Measured properties

When Mo2B (tetragonal, 0.1 kgf load) is measured, the Vickers hardness is 1660 kgf/mm².
Researchers measured Ti (commercial purity, HV 30) and found that its Vickers hardness is 120 kgf/mm².
Researchers measured Cu3AsS4 (enargite, natural mineral, mean, parallel to cleavage) and found that its Vickers hardness is 272 kgf/mm².
Researchers measured Cu3AsS4 (enargite, natural mineral, 100 g load, parallel to cleavage) and found that its Vickers hardness is 272 kgf/mm².
When MoS2 (molybdenite, natural mineral, mean of reported values) is measured, the Vickers hardness is 32 kgf/mm².
Researchers measured Rh (polycrystal, vacuum-annealed) and found that its Vickers hardness is 110 kgf/mm².
When K2SO4 ((120) face) is measured, the Vickers hardness is 130 kgf/mm².
When CoCrFeMnNi (polycrystal, fcc, as-printed by selective laser melting, 320 W, 700 mm/s) is measured, the Vickers hardness is 286.16 kgf/mm².
When Mo (polycrystal, microhardness, sheet rolled 95% then annealed 2 h at 1000 C) is measured, the Vickers hardness is 212.42 kgf/mm².
When Al2O3 (ceramic, HV 30, scatter ± 500, 298 K) is measured, the Vickers hardness is 1700 kgf/mm².
When Sm (rhombohedral, as cast) is measured, the Vickers hardness is 64 kgf/mm².
When Fe2O3 (hematite, 100 g load, mean value, natural mineral) is measured, the Vickers hardness is 1009 kgf/mm².